In the laboratory, Th shows a transverse speed of sound of 1.6 km/s.

According to lab measurements, Zn4Si2O7(OH)2(H2O) (hemimorphite, isotropic aggregate, Hill average from single-crystal moduli) has a transverse speed of sound of 2.8 km/s.

According to lab measurements, Mg3Al2(SiO4)3 (Ia-3d, pyrope (garnet)) has a transverse speed of sound of 5.05 km/s.

According to lab measurements, ScAlO3 (perovskite, isotropic aggregate) has a transverse speed of sound of 5.72 km/s.